Values from experiment

Q: What zone-centre LO phonon has been measured for GaP (F-43m, zincblende)?
A: 403 cm⁻¹.